Experiment gives Ag (Fm-3m, fcc, 298 K) a Young's modulus of 75.8 GPa. Experiment gives Si3N4 (ceramic, typical engineering ceramic) a Young's modulus of 305 GPa.